BeSO4(H2O)4 (at 632.8 nm, in the basal plane, 298 K) was studied experimentally, and its refractive index equals 1.4701.